Pb23Sb23S60Cl (dadsonite, triclinic, calculated from X-ray cell) | lab-measured | density 5.9 g/cm³
NaPF6 (298 K) | lab-measured | density 2.4 g/cm³
SrCl2(H2O)6 (P321) | lab-measured | density 2 g/cm³
B48P (rhombohedral) | lab-measured | density 2.4 g/cm³
Mg3Sb2 (hexagonal) | lab-measured | density 4 g/cm³
Fe2O3 (near-stoichiometric reference sample) | lab-measured | density 5.2 g/cm³
RbAg4I5 (P4132) | lab-measured | density 5.3 g/cm³
Zn2Pb4(SiO4)(Si2O7)(SO4) (queitite, calculated from X-ray cell) | lab-measured | density 6.1 g/cm³
BaAl2Si2O8(H2O) (cymrite, calculated from unit cell) | lab-measured | density 3.5 g/cm³
Mn3B4 | lab-measured | density 6 g/cm³
K2PtI6 (cubic) | lab-measured | density 5 g/cm³
PbO2 (298 K) | lab-measured | density 9.4 g/cm³
Ca2(IO3)2CrO4 (P21/c, dietzeite) | lab-measured | density 3.6 g/cm³
La0.8Ca0.2Cr0.87Co0.1Mn0.03O3 (powder, orthorhombic perovskite, X-ray density) | lab-measured | density 6.2 g/cm³
TiAl | lab-measured | density 3.8 g/cm³
FeCe2S4 (monoclinic superstructure, X-ray density) | lab-measured | density 5.1 g/cm³
ZrAl2 | lab-measured | density 4.6 g/cm³
Bi2S3 (bismuthinite, orthorhombic) | lab-measured | density 6.8 g/cm³
CeTmS3 (CeTmS3 type, directly measured density) | lab-measured | density 5.7 g/cm³
Ca2Al(OH)7(H2O)3 (hydrocalumite) | lab-measured | density 2.1 g/cm³
Al2O3 (fiber) | lab-measured | density 4 g/cm³
N4Se4 (monoclinic) | lab-measured | density 4.2 g/cm³
Te2O3(HPO4) (Pca21) | lab-measured | density 4.6 g/cm³
MnCr2O4 (Fd-3m, spinel) | lab-measured | density 5 g/cm³
SiO2 (amorphous, film, anodic passive film on the metal) | lab-measured | density 2.1 g/cm³
Co3(AsO4)2(H2O)8 (erythrite) | lab-measured | density 3.1 g/cm³
TbH3 (hexagonal) | lab-measured | density 6.8 g/cm³
Gd3Ga5O12 (Eu-doped scintillator) | lab-measured | density 7.1 g/cm³
SrO (Fm-3m, rock salt, X-ray density, 300 K) | lab-measured | density 5 g/cm³
NaPO3 (P21/c, Kurrol's salt, monoclinic) | lab-measured | density 2.5 g/cm³
NpCl4 (298 K) | lab-measured | density 5 g/cm³
NaAlSi3O8 (low albite, natural, 98.2% Ab) | lab-measured | density 2.6 g/cm³